Table 1. Band gap of some solids
Material	Eg (eV)
K₂Sn₂S₈	2.16
K₂FeGe₃Se₈	1.95
K₂Au₂SnS₄	2.78
KInSnS₄	2.3
KCl	8.5
KInSn₂S₆	2.17